Measured properties

Researchers measured Fe0.99O (Curie-Weiss fit, 970-1500 K) and found that its Curie-Weiss temperature is -40 K.
When YbCoGaO4 (R-3m, along c) is measured, the Curie-Weiss temperature is -33 K.
Researchers measured Cu2.85Mg1.15(OH)6Cl2 (P-3m1, haydeeite, Curie-Weiss fit 200-340 K, randomly oriented crystals) and found that its Curie-Weiss temperature is 20.6 K.
When Rb2TbO3 (Rb2PbO3 type) is measured, the Curie-Weiss temperature is -57 K.
When Tm (P63/mmc, hcp, along c) is measured, the Curie-Weiss temperature is 41 K.
Researchers measured Li0.8Cr0.8Ni0.4O2 (R-3m, α-NaFeO2 type) and found that its Curie-Weiss temperature is -161 K.
Researchers measured RbFe3(SO4)2(OH)6 (jarosite) and found that its Curie-Weiss temperature is -829 K.
Researchers measured CeInPt4 (cubic, Curie-Weiss fit 100-300 K) and found that its Curie-Weiss temperature is -225 K.
When Fe0.9395Sn0.0605 (bcc) is measured, the Curie-Weiss temperature is 1079 K.
Researchers measured Na0.31CoO2(H2O)1.3 (polycrystal) and found that its Curie-Weiss temperature is 1.7 K.
When GdNi2B2C (along c) is measured, the Curie-Weiss temperature is 0.15 K.
When MnTe (hexagonal layered cation lattice) is measured, the Curie-Weiss temperature is -690 K.